Laboratory data

[experimental] P (powder, rhombohedral, high-pressure phase, extrapolated to zero pressure): bulk modulus = 46 GPa
[experimental] Ti (hexagonal, from single-crystal elastic constants, Voigt and Reuss equal, 623 K): bulk modulus = 103 GPa
[experimental] ZrC (Fm-3m, rock salt, from stiffness constants): bulk modulus = 223 GPa
[experimental] ZnAl2O4 (Fd-3m, spinel, adiabatic, 298 K): bulk modulus = 207 GPa